{"formula": "AsO2 (As(III), trigonal pyramidal, for As-O)", "source": "experimental", "bond length [Å]": 1.8}
{"formula": "HgTe (F-43m, sphalerite (B3), for Hg-Te)", "source": "experimental", "bond length [Å]": 2.8}
{"formula": "Cr23C6 (for Cr-C)", "source": "experimental", "bond length [Å]": 2.1}
{"formula": "AuI (for Au-I)", "source": "experimental", "bond length [Å]": 2.6}
{"formula": "Hg3O2SO4 (P3121, for Hg-O)", "source": "experimental", "bond length [Å]": 2}
{"formula": "U2N3 (P-3m1, β, La2O3 type, for U-N)", "source": "experimental", "bond length [Å]": 2.2}
{"formula": "Tl2(Ba0.85Sr0.15)2Ca2Cu3O9.73 (I4/mmm, powder, Cu2-O2 in-plane, Tl site about 10% deficient, for Cu-O)", "source": "experimental", "bond length [Å]": 1.9}
{"formula": "Ba3(VO4)2 (R-3m, Sr3(PO4)2 type, for Ba-O)", "source": "experimental", "bond length [Å]": 2.6}
{"formula": "Li4UO5 (I4/m, tetragonal, shorter bond (4x), for U-O)", "source": "experimental", "bond length [Å]": 2}
{"formula": "CuF2 (shortest of several unequal bonds, for Cu-F)", "source": "experimental", "bond length [Å]": 1.9}
{"formula": "LiOH (PbO type, for Li-O)", "source": "experimental", "bond length [Å]": 2}
{"formula": "Sr (hexagonal, to closest atom in basal plane, for Sr-Sr)", "source": "experimental", "bond length [Å]": 4.3}